compound, source, density [g/cm³]
Ag5SbS4 (stephanite), lab-measured, 6.25
"CaCe2(CO3)3F2 (parisite, synthetic compound)", lab-measured, 4.29
Mg2TiO4 (293 K), lab-measured, 3.52
"Cu2S (high-chalcocite (Cu2S II, hexagonal), 425 K)", lab-measured, 5.786